Experimental results

As measured, PtBiTe is found to have a superconducting temperature of 1.15 K.